Values from experiment

As measured, Zn(ClO4)2(H2O)6 (at 589 nm, orthorhombic, higher of two listed indices) is found to have a refractive index of 1.508.